{"formula": "Sn (from metal/insulator/metal junction, relative to Al at 4.08 eV)", "source": "measured", "work function [eV]": 4.42}
{"formula": "U (P42/mnm, β)", "source": "measured", "work function [eV]": 3.59}
{"formula": "Al (approximate value)", "source": "measured", "work function [eV]": 4.3}
{"formula": "Ag", "source": "measured", "work function [eV]": 4.48}
{"formula": "CaO", "source": "measured", "work function [eV]": 1.75}
{"formula": "Pt (Richardson plot value, not corrected for temperature dependence, 1700 to 2100 K)", "source": "measured", "work function [eV]": 5.32}
{"formula": "W (Im-3m, bcc)", "source": "measured", "work function [eV]": 4.54}
{"formula": "Cr (bcc)", "source": "measured", "work function [eV]": 4.45}
{"formula": "LaB6 (thermionic electron-gun filament)", "source": "measured", "work function [eV]": 2.4}
{"formula": "VB2", "source": "measured", "work function [eV]": 3.95}
{"formula": "Pt ((111) face, clean surface)", "source": "measured", "work function [eV]": 5.9}
{"formula": "Fe3O4 (magnetite, photothreshold, cleaved natural crystal, below Verwey transition, 4.2 K)", "source": "measured", "work function [eV]": 4.05}
{"formula": "V1.97Cr0.03O3 ((10-12) face, ion-bombarded surface)", "source": "measured", "work function [eV]": 4.4}
{"formula": "Au (film, annealed film on SnO, 77 K)", "source": "measured", "work function [eV]": 5.43}
{"formula": "CdTe (approximate, p-type)", "source": "measured", "work function [eV]": 5.5}
{"formula": "K (polycrystal)", "source": "measured", "work function [eV]": 2.22}
{"formula": "ZrC", "source": "measured", "work function [eV]": 3.8}
{"formula": "InSb (F-43m, zincblende)", "source": "measured", "work function [eV]": 4.42}
{"formula": "SnO2", "source": "measured", "work function [eV]": 4.53}
{"formula": "Si (cleaved surface, degenerate p-type)", "source": "measured", "work function [eV]": 4.92}
{"formula": "NiO (Fm-3m, NaCl type)", "source": "measured", "work function [eV]": 5.55}
{"formula": "Ge (film, approximate, higher of two photoelectric thresholds, linked to acceptor level, UHV-evaporated film)", "source": "measured", "work function [eV]": 5.1}
{"formula": "As", "source": "measured", "work function [eV]": 4.79}
{"formula": "ThB6 (cubic, effective thermionic (Richardson) work function)", "source": "measured", "work function [eV]": 2.92}